formula	formation enthalpy (lab-measured) [kJ/mol]
NSe (298 K)	177
K2WO4 (monoclinic, 298 K)	-1581.6
UBe13 (298.15 K)	-163.18
Eu2O3	-1660
FeTiO3 (ilmenite, 298 K)	-1239
NiF2 (298 K)	-657.2
TiS (298 K)	-271.96
UCl3I (298.15 K)	-898.3